Values from experiment

Experiments find that Ho2O3 (cubic) has a unit cell of a = 10.58 Å. Experiments find that Na2Mn(SeO4)2(H2O)2 has a unit cell of a = 5.921 Å, b = 13.309 Å, c = 5.691 Å.